Experimental results

By experiment, one obtains for MnO2 (pyrolusite, specific gravity) a density of 5 g/cm³. Measurements on Zr0.9Y0.2O2.1 (ceramic, cubic, nominal composition) yield a density of 5.93 g/cm³.